Laboratory data

CaTa4O11 (P6322) | experimental | density 7.6 g/cm³
Y3Fe5O12 (ceramic, garnet, low-porosity sintered material) | experimental | density 5.151 g/cm³